Experiments find that FeF2 (P42/mnm, rutile, extrapolated to 0 K from 45 K, for Fe, 0 K) has a hyperfine field of 34 T.
Experiment gives Gd3Fe28.4V0.6 (weighted average over Fe sites, for Fe, 4.2 K) a hyperfine field of 29.6 T.
Experiment gives LaFeAsO (As site, zero applied field, antiferromagnetic state, for As, along c, 2.2 K) a hyperfine field of 1.6 T.
Experiment gives MnSn2 (Sn00 site, purely anisotropic transferred field, for Sn) a hyperfine field of 4.9 T.
Experiments find that Fe9S11 (smythite, sextet 1 of 3, for Fe, 298 K) has a hyperfine field of 22.4 T.
Experiments find that K2FeF5 (saturated value, for Fe) has a hyperfine field of 41 T.
Experiments find that BaSmCu0.2Fe1.8O5.1 (powder, double perovskite, high-spin Fe2+ component, for Fe, 77 K) has a hyperfine field of 8 T.
Experiment gives Eu3Fe5O12 (polycrystal, garnet, at dilute Gd-154 from Eu-154 decay, for Gd, 298 K) a hyperfine field of 8 T.
Experiment gives YbAs (for Yb) a hyperfine field of 87 T.
Experiments find that Ho (for Ho, 4.2 K) has a hyperfine field of 737 T.
Experiment gives Ca0.5La0.5FeO2.701 (powder, perovskite, octahedral Fe3+, S=5/2, 29% component, for Fe) a hyperfine field of 51.99 T.
Experiment gives FeOOH (δ', for Fe, 10 K) a hyperfine field of 52.3 T.
Experiments find that Zr(Fe0.8V0.2)2 (peak of hyperfine field distribution, for Fe) has a hyperfine field of 15 T.
Experiments find that (NH4)2IrCl6 (for Ir, 1.42 K) has a hyperfine field of 40.8 T.
Experiments find that Fe3O4 (magnetite, Fe site with isomer shift 1.15 mm/s, for Fe, 77 K) has a hyperfine field of 35 T.
Experiments find that Nd3Fe24.5Cr4.5 (Fe site type 3, for Fe, 4.2 K) has a hyperfine field of 19.3 T.
Experiment gives TbCo2Fe2B (2c site, for Fe, 85 K) a hyperfine field of 19.61 T.
Experiment gives Dy2Fe23B3 (48e1 site, sample listed as amorphous, for Fe, 298 K) a hyperfine field of 27.03 T.
Experiment gives La2Fe14B (16k2 site, for Fe, 298 K) a hyperfine field of 30 T.
Experiments find that FeO(OH) (akaganéite, third of three sextets, for Fe, 4.2 K) has a hyperfine field of 47.3 T.
Experiment gives DyCo2Fe2B (2c site, for Fe, 85 K) a hyperfine field of 19.5 T.
Experiments find that Fe2O3 (hematite, saturation field, antiferromagnetic state, for Fe, 4.2 K) has a hyperfine field of 54.2 T.
Experiments find that SrFe12O19 (2a site, for Fe, 298 K) has a hyperfine field of 50.6 T.
Experiments find that FeSn (P6/mmm, B35, saturation value, second group of sextets, for Fe) has a hyperfine field of 15.5 T.
Experiments find that Mg0.5Mn0.5Fe2O4 (second of two superimposed spectra, for Fe, 293 K) has a hyperfine field of 44 T.
Experiment gives NiCr2O4 (tetrahedral site, approximate value, for Ni) a hyperfine field of 45 T.
Experiment gives Fe (dilute impurity in iron host, for Sn) a hyperfine field of 8.5 T.
Experiment gives SmFeO3 (distorted perovskite, for Sm, 1.3 K) a hyperfine field of 209 T.
Experiments find that Co (Fe-57 impurity in Co host, for Fe, 298 K) has a hyperfine field of 31.2 T.
Experiment gives BaFe12O19 (P63/mmc, magnetoplumbite, 12k site, for Fe, 298 K) a hyperfine field of 41.4 T.
Experiment gives GdCo3.9Fe0.1B (2c site, for Fe, 298 K) a hyperfine field of 10.73 T.
Experiment gives MnO (for Mn, 0 K) a hyperfine field of 58.8 T.